Values from experiment

compound, source, ordered moment [μB]
DyRh2Si2 (for Dy), experimental, 9.9
"TbCuSi (P63/mmc, Ni2In type, for Tb)", experimental, 8.7
"Na2CoAlF7 (for Co, 1.6 K)", experimental, 1.9
"CeTiO3 (Pnma, orthorhombic, for Ce, 81 K)", experimental, 0.4